Reported measurements

composition	Curie-Weiss temperature (measured) [K]
PrNi2 (Fd-3m, C15)	4
NiMnF6 (R-3, LiSbF6 type)	44
NdRh2Si2	7
Na7H4Mn(IO6)3(H2O)17 (Pbcn, from susceptibility at 276-313 K)	-21
MnAu (β)	-600
Na3Co2SbO6 (approximate, high-temperature Curie-Weiss fit)	-10
NpBe13 (Fm-3c, NaZn13 type)	-112
Gd	310
Ho2Mn2O7 (Fd-3m, pyrochlore)	39.8
Ni2MnAl (B2/L2_1, quenched)	179
ErAuGa (Pnma, TiNiSi type)	1.5
Li4FeSbO6 (C2/m, approximate, fit above 100 K)	-17
EuS (Fm-3m, NaCl type)	19
Fe6W6C (Fd-3m, polycrystal, Ni6Mo6C type)	28
ErAg2In (Fm-3m, L2_1 (Heusler))	-9.5
Co0.50Ni0.50Al (Curie-Weiss fit with temperature-independent term)	-266
NdMnO3 (approximate, from linear high-temperature 1/chi)	30
Er	41.6
YbNi2B2C (Curie-Weiss fit above 150 K, along c)	-63.6
MnS (F-43m, β, B3)	-982
SrTbO3 (pseudocubic perovskite)	-36
LaMn2O4 (Cmc21, powder, CaFe2O4 type, Curie-Weiss fit 95-800 K)	-6
K2UF6 (Curie-Weiss law not obeyed over whole 74-300 K range)	-108
GdAg (Pm-3m, CsCl type)	-70